Values from experiment

Measurements on CdPr2S4 (I-43d, Th3P4 type) yield a unit cell of a = 8.66 Å.
Measurements on Sr2Ni(NO2)6 (Fm-3m, K2PtCl6 type) yield a unit cell of a = 10.54 Å.
By experiment, one obtains for (NO)Al11O17 (P63/mmc, β-alumina, ion-exchanged from Na β-alumina with about 25% excess soda) a unit cell of a = 5.597 Å, c = 22.711 Å.
By experiment, one obtains for InYbSe3 (cubic) a unit cell of a = 11.375 Å.
Measurements on RuAs2 (marcasite) yield a unit cell of a = 5.41 Å, b = 6.206 Å.
Measurements on CuYbPbSe3 (orthorhombic) yield a unit cell of c = 13.401 Å.
Measurements on Ti2O3 (R-3c, corundum type, 621 K) yield a unit cell of a = 5.126 Å, c = 13.878 Å.
Measurements on (NH4)2Ca(SO4)2(H2O) (koktaite) yield a unit cell of a = 6.324 Å, b = 7.129 Å, c = 10.098 Å.
Measurements on Au (Fm-3m, fcc) yield a unit cell of a = 4.06 Å.
By experiment, one obtains for La0.65Sr0.35MnO3 (perovskite, pseudocubic) a unit cell of a = 3.875 Å.
Measurements on CsCl (Fm-3m, β (B1, rock-salt), high-temperature phase, above 730 K) yield a unit cell of a = 7.11 Å.
Measurements on Pb2O3 (monoclinic) yield a unit cell of a = 7.05 Å, b = 5.62 Å.
By experiment, one obtains for Zn(OH)2 (β) a unit cell of a = 13.17 Å, b = 6.42 Å, c = 24.1 Å.
Measurements on Tb3Ni19B10 (298 K) yield a unit cell of a = 13.208 Å, b = 8.747 Å, c = 5.832 Å.
By experiment, one obtains for Ca (Fm-3m, fcc, 298 K) a unit cell of a = 5.57 Å.
Measurements on Ti3Al (P63/mmc, polycrystal, α2, Cr-containing alloy after electromagnetic levitation melting, residual oxygen) yield a unit cell of a = 5.738 Å, c = 4.61 Å.
By experiment, one obtains for Ir3Si2 (high-temperature form, NiAs type) a unit cell of a = 3.97 Å.
Measurements on EuC2 (I4/mmm, α, tetragonal CaC2 type) yield a unit cell of a = 4.082 Å, c = 6.701 Å.
Measurements on Cu4SnS4 (α, monoclinic, 170 K) yield a unit cell of a = 10.058 Å, b = 13.489 Å, c = 10.085 Å.
Measurements on ClF2SbF6 yield a unit cell of a = 5.6 Å, b = 10.55 Å, c = 5.3 Å.
Measurements on Cs2Pd3Se4 (monoclinic, Cs2Pd3S4 type) yield a unit cell of a = 6.493 Å, b = 14.204 Å, c = 6.414 Å.
Measurements on Zr (P63/mmc, α, hcp, 298 K) yield a unit cell of c = 5.139 Å.
By experiment, one obtains for NH4Nd(SO4)2(H2O)4 a unit cell of a = 6.63 Å, b = 18.94 Å, c = 8.8 Å.
Measurements on Ni2P (P-62m, Fe2P type, annealed at 850 C) yield a unit cell of a = 5.864 Å.